Measured properties

- TiO2 (approximate): melting point (lab-measured) 2111 K
- Cr2O3 (R-3c, α-Al2O3 type): melting point (lab-measured) 2573 K
- Sr8Ga16Si30 (Pm-3n, type-I clathrate): melting point (lab-measured) 1311 K
- SrTiO3 (cubic): melting point (lab-measured) 2350 K
- Yb2O3: melting point (lab-measured) 2608 K
- PbSe: melting point (lab-measured) 1338 K
- Ca3MgSi2O8 (incongruent): melting point (lab-measured) 1845 K
- Eu: melting point (lab-measured) 1096 K
- Cs2CrO4: melting point (lab-measured) 1234 K
- CdTe (F-43m, sphalerite): melting point (lab-measured) 1365 K
- Fe (triple point): melting point (lab-measured) 1811 K
- Fe0.95O (Fm-3m, NaCl type): melting point (lab-measured) 1651 K